Laboratory data

compound, source, monoclinic angle β [°]
BaB8O11(OH)4 (173 K), measured, 90
CuPb(SO4)(OH)2 (linarite), measured, 102.66
GdAl3(BO3)4, measured, 90.37
GdCl3(H2O)6 (monoclinic), measured, 93.65
CaSb10O10S6 (sarabauite), measured, 117.58
K0.54Sn3.54Bi11.46Se21, measured, 112.06
"DyCl3 (monoclinic, rounded value given for the whole DyCl3-LuCl3 series)", measured, 111
TeBr4 (monoclinic), measured, 116.5
CuUO4 (monoclinic), measured, 118.87
"CsH2PO4 (III (paraelectric, monoclinic), P21/m cell, Z=2, 298 K)", measured, 107.74
Na8Eu2(Si2Te6)2, measured, 107.66
Ba2SiTe4 (monoclinic), measured, 108.9
"NaAlSi2O6 (polycrystal, jadeite, recovered from high pressure, in multiphase aggregate)", measured, 107.43
(As3Se4)(SbF6), measured, 92.65
Ni3Sn4 (Ni3Sn4 type), measured, 105.22
Na2B4O7(H2O)10 (borax), measured, 106.6